{"formula": "Cr (film, 30 nm film on glass)", "source": "experimental", "unit cell": "a = 2.878 Å"}
{"formula": "PrSn3 (Pm-3m, L1_2)", "source": "experimental", "unit cell": "a = 4.716 Å"}
{"formula": "La0.8Sr0.2Fe0.7Ni0.3O3 (powder, orthorhombic perovskite, oxygen content 3-delta, delta not stated; calcined at 900 C)", "source": "experimental", "unit cell": "a = 5.53 Å, b = 7.775 Å, c = 5.486 Å"}
{"formula": "(NH4)2Ge(S2O7)3 (trigonal, 153 K)", "source": "experimental", "unit cell": "a = 9.662 Å, c = 11.103 Å"}
{"formula": "Fe3Al (face-centred cubic)", "source": "experimental", "unit cell": "a = 5.78 Å"}
{"formula": "Sr2Ga2GeOS6 (tetragonal)", "source": "experimental", "unit cell": "a = 9.393 Å, c = 6.175 Å"}
{"formula": "ZnSe", "source": "experimental", "unit cell": "a = 5.65 Å"}
{"formula": "Rb5Gd(MoO4)4", "source": "experimental", "unit cell": "a = 10.604 Å, b = 18.349 Å, c = 14.725 Å"}